GaAs (Cr2+, for Cr, 10 K) by measurement -> defect level above the valence band 0.75 eV
Si (donor, C-H-Si bond-centred hydrogen, for carbon-hydrogen complex) by measurement -> defect level above the valence band 0.33 eV